Values from experiment

composition, source, volume thermal expansion coefficient [10⁻⁶/K]
"SiO2 (P42/mnm, stishovite)", measured, 20
"Mg2SiO4 (Pnma, olivine, 298 K)", measured, 26.5
"Co2SiO4 (Pnma, olivine)", measured, 37
CaMgSi2O6 (Ca-pyroxene), measured, 33
"CaCO3 (aragonite, 273 to 373 K)", measured, 62
MgAl2O4 (spinel), measured, 27.5
"K0.883Na0.093Ca0.024Al1.024Si2.976O8 (adularia, 300 K)", measured, 11.2
CaGeO3 (garnet), measured, 23
PbO (195 to 289 K), measured, 55
"RbBr (mean over range, 89 to 194 K)", measured, 97
"Ho2O3 (Ia-3, Mn2O3 type, 298 K)", measured, 21.6
"Be3Al2Si6O18 (beryl, emerald variety, 313 K)", measured, 1.68